| compound | ionisation energy [eV], experimental |
|---|---|
| Cs2Te (approximate photoemission threshold, pure material without excess Cs) | 3.5 |